Experimental results

formula, source, elastic constant C55 [GPa]
"Ga (orthorhombic, adiabatic, 273 K)", experimental, 42